Researchers measured Al (1860s value) and found that its heat capacity is 5.9 cal/(mol K).